Reported measurements

## MgAlBO4 (at 589 nm, sinhalite, golden-brown natural gem, lowest values found, least principal value)
Measured results
refractive index: 1.667

## NaBeCaSi2O6F (at 589 nm, leucophane, synthetic crystals, least principal value)
Measured results
refractive index: 1.5695

## HFeO2 (at 589 nm, goethite, mineral)
Measured results
refractive index: 2.41

## SiO2 (quartz, average refractive index)
Measured results
refractive index: 1.55